[experimental] LiF (for Li): vacancy migration energy = 16 kcal/mol
[experimental] PbCl2 (anion vacancy, for Cl): vacancy migration energy = 8 kcal/mol
[experimental] CsCl (for Cl): vacancy migration energy = 8 kcal/mol
[experimental] LiCl (cation vacancy, for Li): vacancy migration energy = 9 kcal/mol
[experimental] KCl (for K): vacancy migration energy = 18 kcal/mol
[experimental] CsBr (anion vacancy, for Br): vacancy migration energy = 6 kcal/mol
[experimental] KCl (cation vacancy, for K): vacancy migration energy = 16.3 kcal/mol